Measured properties

Task: give the experimental result for Pb0.98Ga0.02Te (3d5/2, for Te).
Answer: core-level binding energy 572.3 eV

Q: What core-level binding energy has been measured for CaTiO3 (2p3/2, for Ti)?
A: 458.4 eV.

Q: What core-level binding energy has been measured for SiO2 (Si 2p, for Si)?
A: 103.2 eV.

Task: give the experimental result for BaSO4 (3d5/2, for Ba).
Answer: core-level binding energy 781 eV

Task: give the experimental result for Ta2O5 (film, 4f7/2, surface oxide on Ta film, for Ta).
Answer: core-level binding energy 26.2 eV

Task: give the experimental result for CoO (O 1s, relative to Fermi level, for O).
Answer: core-level binding energy 529.6 eV

Task: give the experimental result for NiO (Fm-3m, film, NaCl structure, O 1s, PLD film on quartz, C 1s at 284.8 eV, for O).
Answer: core-level binding energy 529.9 eV

Q: What core-level binding energy has been measured for NbCl5 (3d5/2, for Nb)?
A: 208.2 eV.

Task: give the experimental result for SiI4 (2p, for Si).
Answer: core-level binding energy 103.8 eV

Task: give the experimental result for Ti (2s, relative to Fermi level, for Ti).
Answer: core-level binding energy 560.9 eV

Q: What core-level binding energy has been measured for TiC (film, fcc, C 1s, non-stoichiometric coating, for C)?
A: 281.6 eV.

Q: What core-level binding energy has been measured for Re (M4, for Re)?
A: 1949 eV.

Q: What core-level binding energy has been measured for Ti (2p3/2, for Ti)?
A: 453.8 eV.

Q: What core-level binding energy has been measured for BiOCl0.5Br0.5 (powder, 2p, lower-energy peak of doublet, nanosheets, for Cl)?
A: 198.4 eV.

Task: give the experimental result for Ta (5p3/2, for Ta).
Answer: core-level binding energy 34 eV

Q: What core-level binding energy has been measured for PbSe (3d, species in wear transfer film, C 1s at 284.8 eV, for Se)?
A: 53.4 eV.